formula & method & unit cell \\
\hline
La3S4 (I-43d, Th3P4 type) & experiment & a = 8.75 Å \\
Br2 (orthorhombic, 123 K) & experiment & a = 6.67 Å, b = 4.48 Å, c = 8.72 Å \\
Cs2LiCr(CN)6 (P4/mnc, powder, tetragonal) & experiment & a = 7.6 Å, c = 10.78 Å \\
Ca2CuO3 (orthorhombic, Sr2CuO3 type) & experiment & a = 12.21 Å, b = 3.77 Å, c = 3.25 Å \\